## CuSO4 (chalcocyanite)
Experimental results
unit cell: a = 6.69 Å, b = 8.39 Å, c = 4.82 Å

## Ca2Al2SiO7(H2O)8 (AFm)
Experimental results
unit cell: a = 5.747 Å, c = 37.64 Å

## Mo3Ga (Pm-3n, A15)
Experimental results
unit cell: a = 4.94 Å

## Co21Mo2B6 (Fm-3m, Cr23C6 type (tau))
Experimental results
unit cell: a = 10.505 Å

## K2UF6
Experimental results
unit cell: a = 6.54 Å

## SrPd2H (powder, cubic, MgCu2-type metal lattice)
Experimental results
unit cell: a = 7.97 Å

## ZrO2 (tetragonal, high-temperature form)
Experimental results
unit cell: a = 5.08 Å, c = 5.17 Å

## K3Fe2F7 (I4/mmm, Sr3Ti2O7 type)
Experimental results
unit cell: a = 4.13 Å, c = 21.15 Å

## Ca2MgSi2O7 (melilite)
Experimental results
unit cell: a = 7.843 Å, c = 5.01 Å

## AlB12 (α)
Experimental results
unit cell: a = 10.16 Å, c = 14.28 Å

## K3Ir(NO2)6 (cubic)
Experimental results
unit cell: a = 10.58 Å

## BaFe12O19 (M-type)
Experimental results
unit cell: a = 5.888 Å, c = 23.189 Å

## Ce(HPO4)(PO4)0.5(OH)0.5 (powder, monoclinic cell)
Experimental results
unit cell: a = 21.043 Å, b = 6.558 Å, c = 6.949 Å

## Bi2Te3 (R-3m, tellurobismuthite)
Experimental results
unit cell: a = 4.385 Å, c = 30.483 Å

## CoF2 (rutile)
Experimental results
unit cell: a = 4.669 Å, c = 3.196 Å

## BiI3 (R-3, BiI3 type)
Experimental results
unit cell: a = 7.516 Å

## Pb2CdWO6 (monoclinic)
Experimental results
unit cell: a = 4.16 Å, b = 4.07 Å, c = 4.16 Å

## Zn (hexagonal)
Experimental results
unit cell: a = 2.664 Å, c = 4.946 Å

## Na2Zr2P2SiO12 (powder, rhombohedral)
Experimental results
unit cell: a = 8.9 Å, c = 22.7 Å

## Pd2Tl (P63/mmc, NiAs type)
Experimental results
unit cell: a = 4.54 Å

## Mg3(PO4)2(H2O)8 (bobierrite)
Experimental results
unit cell: a = 9.966 Å, b = 27.71 Å, c = 4.648 Å

## W5Si3 (tetragonal)
Experimental results
unit cell: a = 9.601 Å

## Sb (R-3m, rhombohedral, 298 K)
Experimental results
unit cell: a = 4.308 Å, c = 11.274 Å

## Cs2PtBr6 (Fm-3m, powder, K2PtCl6 type, cubic)
Experimental results
unit cell: a = 10.63 Å

## BaPb (oS8)
Experimental results
unit cell: a = 5.289 Å, b = 12.61 Å, c = 4.822 Å

## Sm2PbSe4 (α, cubic)
Experimental results
unit cell: a = 8.909 Å

## VF2 (P42/mnm, rutile)
Experimental results
unit cell: a = 4.803 Å, c = 3.235 Å

## GeSe0.95Te0.05 (orthorhombic, 296 K)
Experimental results
unit cell: a = 4.398 Å, b = 3.845 Å, c = 10.86 Å

## ThC2 (Fm-3m, CaF2 type, slightly carbon-deficient ThC2-x, 2173 K)
Experimental results
unit cell: a = 5.808 Å

## Zr0.8212Y0.3576O2.1788 (cubic, 17.88 mol% Y2O3)
Experimental results
unit cell: a = 5.162 Å

## Ba3AlF9 (form I)
Experimental results
unit cell: a = 19.706 Å, b = 5.599 Å, c = 15.173 Å

## HgNi (P4/mmm, AuCu (L1_0) type)
Experimental results
unit cell: a = 4.22 Å, c = 3.14 Å